NH4H2PO4 (clamped (constant strain), in the basal plane) by measurement -> static permittivity 58
Ba0.2Sr0.8La4Ti4O15 (ceramic, at microwave frequencies) by measurement -> static permittivity 46.1
PbFe0.5Nb0.5O3 (ceramic, perovskite, at 1 kHz, 93.4% dense, sintered at 1100 C, 298 K) by measurement -> static permittivity 3663
SiO2 (amorphous, film, dry thermal oxide, at 1 MHz) by measurement -> static permittivity 3.84
Ba3MgTa2O9 (ceramic, complex perovskite, at microwave frequency) by measurement -> static permittivity 25
PbZr0.5Ti0.5O3 (film, ion-beam deposited film, 90 nm thick) by measurement -> static permittivity 900
NaNO3 (at 200 kHz, 292 K) by measurement -> static permittivity 6.85
KH2PO4 (clamped, in the basal plane) by measurement -> static permittivity 45
CaMgSi2O6 (ceramic, diopside, microwave frequency) by measurement -> static permittivity 7.6
Pb1.2Ca1.8MgNb2O9 (ceramic, at microwave frequency) by measurement -> static permittivity 73
Pb0.7Ca0.3TiO3 (film, sputtered, along polarisation direction) by measurement -> static permittivity 270
LiTaO3 (clamped (constant strain), in the basal plane, 298 K) by measurement -> static permittivity 41
SiC (4H) by measurement -> static permittivity 9
NaCl (same value 100 Hz to 25 GHz) by measurement -> static permittivity 5.9
Al2O3 (ceramic, 99.5% alumina, at 9 GHz) by measurement -> static permittivity 9.98
LaAlO3 (at 10 GHz, 300 K) by measurement -> static permittivity 24
NaNO2 (unclamped, along a) by measurement -> static permittivity 7.4
ZnS (hexagonal, constant stress, in the basal plane) by measurement -> static permittivity 8.58
Ca2B6O11(H2O)5 (colemanite, at 1 kHz, 263 K) by measurement -> static permittivity 60
SiO2 (amorphous, fused quartz, rough guide value, varies with sample quality) by measurement -> static permittivity 4
Bi4(GeO4)3 (in-plane clamped (partially clamped) plate) by measurement -> static permittivity 16
Pb(Ti0.48Zr0.52)O3 (ceramic, along poling axis, clamped (constant strain), along c) by measurement -> static permittivity 399
Ca0.3Ba0.7Nb2O6 (ceramic) by measurement -> static permittivity 355
Li0.0582Na0.4559K0.4559Ba0.03Nb0.97Ti0.03O3 (ceramic, at 1 kHz) by measurement -> static permittivity 800
SiO2 (amorphous, fused quartz, microwave substrate) by measurement -> static permittivity 3.8
Al2O3 by measurement -> static permittivity 9
SrTiO3 (at microwave frequency) by measurement -> static permittivity 304
HClO4(H2O)5.5 (solid, limiting value at very low temperature) by measurement -> static permittivity 10
Gd2O3 (film, approximate, epitaxial single-crystal film on GaAs) by measurement -> static permittivity 10
LiMgPO4 (ceramic, microwave, sintered at 950 C for 2 h) by measurement -> static permittivity 6.4
SiO (amorphous, film, vacuum-deposited) by measurement -> static permittivity 6
SmTi0.5W0.5O4 (ceramic, scheelite, microwave frequency) by measurement -> static permittivity 21.5